Laboratory data

KCl by measurement -> cohesive energy 155 kcal/mol
Be (298 K) by measurement -> cohesive energy 76.6 kcal/mol
CsCl by measurement -> cohesive energy 153.1 kcal/mol
Rb2O (experimental atomization energy per formula unit) by measurement -> cohesive energy 179.8 kcal/mol
AgBr (six-coordinate structure) by measurement -> cohesive energy 119 kcal/mol
Ce (enthalpy of sublimation) by measurement -> cohesive energy 96.2 kcal/mol
Rb (heat of atomization at 25 C, 298 K) by measurement -> cohesive energy 20.51 kcal/mol
Hf (heat of sublimation) by measurement -> cohesive energy 145.5 kcal/mol
Rh (heat of sublimation, 298 K) by measurement -> cohesive energy 138 kcal/mol
Te (sublimation enthalpy at 298 K, 298 K) by measurement -> cohesive energy 47.6 kcal/mol
Si (heat of atomisation) by measurement -> cohesive energy 108 kcal/mol
Mn (heat of vaporization to atoms) by measurement -> cohesive energy 68.3 kcal/mol
Kr (solid, heat of atomization of the solid at its melting point) by measurement -> cohesive energy 2.55 kcal/mol
Tb (enthalpy of atomization at 300 K, 300 K) by measurement -> cohesive energy 90 kcal/mol
Be (enthalpy of atomization at 298 K, 298 K) by measurement -> cohesive energy 78.2 kcal/mol
Li (sublimation enthalpy at room temperature, 298 K) by measurement -> cohesive energy 39 kcal/mol
Tl (α, sublimation enthalpy at 298 K, 298 K) by measurement -> cohesive energy 42.8 kcal/mol
Ag by measurement -> cohesive energy 69.1 kcal/mol
Rb2S (Fm-3m, antifluorite) by measurement -> cohesive energy 189 kcal/mol
ZnTe (atomization energy per formula unit) by measurement -> cohesive energy 104.6 kcal/mol
Ba (enthalpy of atomisation at 298 K, 298 K) by measurement -> cohesive energy 42.5 kcal/mol
Ca (enthalpy of atomization at 300 K, 300 K) by measurement -> cohesive energy 42 kcal/mol
Cr (heat of atomization at 298 K, 298 K) by measurement -> cohesive energy 95 kcal/mol
Y (enthalpy of sublimation) by measurement -> cohesive energy 101.3 kcal/mol